Co (d-band width only) | lab-measured | valence band width 3.6 eV
Kr (Fm-3m, fcc) | lab-measured | valence band width 2.3 eV
Ne (Fm-3m, fcc) | lab-measured | valence band width 1.3 eV
ZnSe (Γ1 valence band bottom to valence band top) | lab-measured | valence band width 15.2 eV
LiBr | lab-measured | valence band width 4.8 eV
Be (occupied bandwidth (Fermi energy)) | lab-measured | valence band width 11.1 eV
GaP | lab-measured | valence band width 13.2 eV
KCl | lab-measured | valence band width 2.7 eV
SnO2 (full valence band width at half height) | lab-measured | valence band width 7.7 eV
KBr (full width at half maximum) | lab-measured | valence band width 1.4 eV
WO3 (γ (monoclinic), approximate, 298 K) | lab-measured | valence band width 4 eV
C (graphite, total sigma-pi width, approximate) | lab-measured | valence band width 20 eV
Be (P63/mmc, hcp, occupied band width, Fermi level to Gamma1+) | lab-measured | valence band width 11.9 eV
LiF (film, full width, 15 nm nanocrystalline film on Si(001)) | lab-measured | valence band width 6 eV
Ge (Γ1 below valence band top) | lab-measured | valence band width 12.6 eV
Co2MnSn (Fm-3m, L2_1, approximate, measured from Fermi level) | lab-measured | valence band width 6 eV
Al ((001) face, occupied band, bottom relative to Fermi energy) | lab-measured | valence band width 10.6 eV
GaSb (F-43m, zincblende) | lab-measured | valence band width 11.64 eV
InP (F-43m, zincblende, bottom edge of valence-band spectrum, uncorrected for broadening) | lab-measured | valence band width 11.6 eV
GaAs | lab-measured | valence band width 12.9 eV
In2O3 (total O 2p band width, before ion bombardment) | lab-measured | valence band width 6 eV
InAs (Γ1 valence band minimum below valence band top) | lab-measured | valence band width 12.3 eV
LiCl (Cl 3p band) | lab-measured | valence band width 4 eV